Values from experiment

compound & method & Knoop hardness [GPa] \\
\hline
PtCo (disordered) & experiment & 3 \\
BN (cubic, 4.9 N load) & experiment & 43 \\